Measurements on LiTaO3 (constant electric field, 298 K) yield an elastic constant C11 of 230 GPa. By experiment, one obtains for Hf (73 K) an elastic constant C11 of 189 GPa.